Measured properties

According to lab measurements, CsBr (CsCl type, 80 K) has a Grüneisen parameter of 2.09.
In the laboratory, RbCl (300 K) shows a Grüneisen parameter of 1.45.
According to lab measurements, CaCO3 (R-3c, calcite, thermodynamic, with Hill average bulk modulus, 298 K) has a Grüneisen parameter of 0.572.
According to lab measurements, ZnO has a Grüneisen parameter of 0.81.
According to lab measurements, Pt has a Grüneisen parameter of 2.4.
According to lab measurements, In has a Grüneisen parameter of 2.37.
According to lab measurements, Mo (Im-3m, bcc) has a Grüneisen parameter of 1.57.
In the laboratory, Mg3Al2Si3O12 (pyrope (garnet)) shows a Grüneisen parameter of 1.16.
In the laboratory, TmSb (crystal-field Schottky contribution, below 10 K, not lattice value) shows a Grüneisen parameter of -1.4.
In the laboratory, KCl (Fm-3m, rock salt, 297 K) shows a Grüneisen parameter of 1.383.
In the laboratory, V (Im-3m, bcc) shows a Grüneisen parameter of 1.3.
In the laboratory, InAs (high-temperature value) shows a Grüneisen parameter of 0.57.